{"formula": "W (polycrystal, clean filament)", "source": "experimental", "work function [kcal/mol]": 104}